Laboratory data

composition, source, magnetic order
NiSO4 (CrVO4 type), experimental, antiferromagnetic
"Zn0.95Co0.05O (film, 298 K)", experimental, ferromagnetic